Laboratory data

According to lab measurements, Mn0.725Cu0.275 (γ (tetragonal, fct), for Mn, 4.2 K) has an ordered moment of 0.21 μB.
In the laboratory, URh2Si2 (I4/mmm, ThCr2Si2 type, for U) shows an ordered moment of 2 μB.
According to lab measurements, MnUO4 (for Mn) has an ordered moment of 4.9 μB.
In the laboratory, K2FeF5 (for Fe) shows an ordered moment of 3 μB.
In the laboratory, La(Fe0.91Al0.09)13 (Fm-3c, NaZn13 type, FeII site (icosahedron), for Fe) shows an ordered moment of 2.14 μB.
According to lab measurements, Co2MnSn (Fm-3m, L2_1, for Mn) has an ordered moment of 4 μB.
According to lab measurements, Dy (ferromagnetic phase, for Dy, in the basal plane) has an ordered moment of 9.5 μB.